Measured properties

compound, source, refractive index
"LiAlSi4O10 (at 589 nm, petalite, mean index)", measured, 1.51
"SiO2 (at 589.3 nm, quartz (rock crystal), in the basal plane)", measured, 1.544
"MgCrO4(H2O)7 (at 656 nm, greatest principal value)", measured, 1.5633
"BaAl2Si3O10(H2O)4 (at 671 nm, edingtonite, middle principal value)", measured, 1.5466
"Si (at 700 nm, 300 K)", measured, 3.75
"CsI (unactivated, 298 K)", measured, 1.8
"Mg2Al4Si5O18 (at 589 nm, cordierite, least principal value)", measured, 1.542
"MgO (at 3000 nm, Kodak Irtran 5)", measured, 1.692
"FeSiO3 (at 589 nm, orthoferrosilite (orthorhombic), middle principal value)", measured, 1.77
"Rb4Th(NCS)8 (at 589 nm, middle principal value)", measured, 1.692
"Ca5(SiO4)2SO4 (Pnma, ternesite, natural mineral, middle principal value)", measured, 1.637
"LiAlSi4O10 (at 589 nm, petalite)", measured, 1.5
"(Pt(NH3)4)(Pt(NO2)2Br2) (isomer with NO2 trans to Br, least principal value)", measured, 1.737
"Dy2O3 (film, at 550 nm)", measured, 1.91
"LiTaO3 (at 589 nm, rhombohedral, in the basal plane)", measured, 2.1864
"KH2PO4 (at 600 nm, absolute index, along c, 298 K)", measured, 1.4683
"PbSO4 (at 589 nm, anglesite, single listed value)", measured, 1.88
"TiO2 (P42/mnm, at 589 nm, rutile, least principal value)", measured, 2.613
"SiO2 (amorphous, at 470 nm)", measured, 1.462
"Mg(NH4)2(SO4)2(H2O)6 (at 589 nm, middle principal value, 298 K)", measured, 1.473
"TiO2 (film, at 550 nm, deposited at 260 C substrate)", measured, 2.55
"TiO2 (at 589 nm, brookite, greatest principal value)", measured, 2.704
"NaH2AsO4(H2O)1 (at 671 nm, greatest principal value)", measured, 1.5563
"FeMgSi2O6 (at 589 nm, greatest principal value)", measured, 1.737
"CuPbFeOH(PO4)2(H2O)1 (at 589 nm, greatest principal value)", measured, 2
"Pt(NH3)2BrNO2 (at 589 nm, least principal value)", measured, 1.778
"TeO2 (P41212, at 632.8 nm, paratellurite, along c)", measured, 2.4119
"KClO4 (at 589 nm, greatest principal value, 298 K)", measured, 1.4769
"UO2(NO3)2(H2O)6 (Cmc21, at 589 nm, middle principal value)", measured, 1.4967
InP (at band gap photon energy), measured, 3.41
"KBr (Fm-3m, at 589 nm, NaCl type, 291 K)", measured, 1.559
Si (near or beyond band gap), measured, 3.5